| compound | longitudinal speed of sound [km/s], experimental |
|---|---|
| CsI (along [100], 293 K) | 2.3 |
| CdS (P63mc, wurtzite) | 4.2 |